{"formula": "W ((110) face)", "source": "lab-measured", "work function [eV]": 5.57}
{"formula": "Rh", "source": "lab-measured", "work function [eV]": 4.95}